Experimental results

formula & method & density [g/cm³] \\
\hline
BaAl2Si6O16(H2O)5 (P21/m, Ba analog of brewsterite, measured specific gravity, natural) & experiment & 2.5 \\
Al2O3 (corundum, mineral, listed as specific gravity) & experiment & 4 \\
PuO2F2 (R-3m, calculated from X-ray cell) & experiment & 6.5 \\
Nb2InC (211 MAX phase, theoretical density from lattice parameters) & experiment & 8.3 \\
Al (fc cubic, 293 K) & experiment & 2.7 \\
Ca8(B6O11)3Cl4(H2O)4 (parahilgardite) & experiment & 2.71 \\
S (293 K) & experiment & 2.069 \\
BaPbO3 (Pm-3m, perovskite) & experiment & 8.3 \\
InI3 (monoclinic, 298 K) & experiment & 4.69 \\
BaCrO4 (printed as specific gravity, 288 K) & experiment & 4.5 \\
Al2SiO5 (sillimanite, specific gravity of natural mineral) & experiment & 3.23 \\
BeAlSiO4(OH) (euclase, 298 K) & experiment & 3.1 \\
CaBr2(H2O)6 (298 K) & experiment & 2.29 \\
Co0.995Ni0.005 (film, electrodeposited, 298 K) & experiment & 8.86 \\
PbTe (Fm-3m, halite, 300 K) & experiment & 8.16 \\
Ti4AlN3 & experiment & 4.7 \\
MgF2 (given as specific gravity) & experiment & 3.13 \\
YB12 (cubic, theoretical density) & experiment & 3.44 \\
BiTeBr & experiment & 6.65 \\
Dy & experiment & 8.562 \\
Cu (given as specific gravity, 293 K) & experiment & 8.92 \\
K (cubic) & experiment & 0.87 \\
Ba0.4Sr0.6TiO3 (Pm-3m, ceramic, cubic perovskite, X-ray (theoretical) density from measured unit cell volume) & experiment & 5.501 \\
LiAlH4 (given as specific gravity) & experiment & 0.917 \\
PaO (fcc) & experiment & 13.439 \\
Pd7P3 (R3, rhombohedral, X-ray density) & experiment & 9.53 \\
Li2B2(O2)2(OH)4 (P21/c) & experiment & 1.97 \\
SbCl3 (printed as specific gravity) & experiment & 3.14 \\
Gd2O2S (hexagonal) & experiment & 7.34 \\
BaSO4 (barite, approximate, 298 K) & experiment & 4.5 \\
NaAl(SO4)2(H2O)12 (cubic (soda alum)) & experiment & 1.67 \\
Al2Si2O5(OH)4 (kaolinite, specific gravity relative to water) & experiment & 2.6 \\